## CuSCN
Measured results
density: 2.8 g/cm³